Fe2P (298 K) by measurement -> formation enthalpy -36 kcal/mol
Be3N2 (298 K) by measurement -> formation enthalpy -134.7 kcal/mol
UHg3 by measurement -> formation enthalpy -4.4 kcal/mol
Sr3As2 (298 K) by measurement -> formation enthalpy -147.3 kcal/mol
Mg3Si4O10(OH)2 (talc, 298 K) by measurement -> formation enthalpy -1413.8 kcal/mol
Dy2O3 (298 K) by measurement -> formation enthalpy -446.8 kcal/mol
Sr(NO3)2 by measurement -> formation enthalpy -219.9 kcal/mol
CaS (crystalline solid, weighted average of several studies, 298.15 K) by measurement -> formation enthalpy -113.1 kcal/mol
UO3 (β, 298 K) by measurement -> formation enthalpy -292.6 kcal/mol
HBO2 (I, cubic, 298 K) by measurement -> formation enthalpy -192.3 kcal/mol
KHCO3 by measurement -> formation enthalpy -233.3 kcal/mol
Ca2SiO4 (γ, 298 K) by measurement -> formation enthalpy -554 kcal/mol
SnO2 (crystalline) by measurement -> formation enthalpy -137.8 kcal/mol
NaCNO (cyanate, 298 K) by measurement -> formation enthalpy -95.6 kcal/mol
MnV2O6 (298 K) by measurement -> formation enthalpy -477.9 kcal/mol
Lu2O3 (298 K) by measurement -> formation enthalpy -452.8 kcal/mol
FeBr3 (298 K) by measurement -> formation enthalpy -63.9 kcal/mol
Ni6P5 (298 K) by measurement -> formation enthalpy -132.9 kcal/mol
BaO (298 K) by measurement -> formation enthalpy -139 kcal/mol
SrI2(H2O)6 (298 K) by measurement -> formation enthalpy -571.2 kcal/mol
FeCl2 (298 K) by measurement -> formation enthalpy -82.1 kcal/mol
CrSi (298 K) by measurement -> formation enthalpy -12.7 kcal/mol
Th(OH)4 (soluble form, 298 K) by measurement -> formation enthalpy -421.5 kcal/mol
NbC (298 K) by measurement -> formation enthalpy -33.4 kcal/mol
NbN (298 K) by measurement -> formation enthalpy -59 kcal/mol
NaO2 (298 K) by measurement -> formation enthalpy -62 kcal/mol
UOF2 (298 K) by measurement -> formation enthalpy -352 kcal/mol
DyAs (Fm-3m, NaCl structure) by measurement -> formation enthalpy -78.1 kcal/mol
TaN (298 K) by measurement -> formation enthalpy -64.7 kcal/mol
NpO3(H2O) (298 K) by measurement -> formation enthalpy -332.4 kcal/mol
Pu2O3 (hexagonal, derived from high-temperature data corrected to 298 K, 298 K) by measurement -> formation enthalpy -408.7 kcal/mol
Cu2SO4 (298 K) by measurement -> formation enthalpy -179.6 kcal/mol